[measured] Mo (for Cr, 1273 to 1423 K): diffusion prefactor D0 = 1.9 cm²/s
[measured] Cu (for Au, 1023 to 1273 K): diffusion prefactor D0 = 0.1 cm²/s